Table 2. Band gap of some solids
Material	E_g (eV)
PdSbSe	0
Pb2Pd	0